Experimental results

Q: What shear modulus has been measured for Si (573 K)?
A: 65.6 GPa.

Task: give the experimental result for Ge2Se3 (amorphous, glass, listed for glass transition range).
Answer: shear modulus 8.86 GPa

Q: What shear modulus has been measured for Pd (cubic, 298 K)?
A: 46.15 GPa.

Q: What shear modulus has been measured for Mo (isotropic-solid value)?
A: 123 GPa.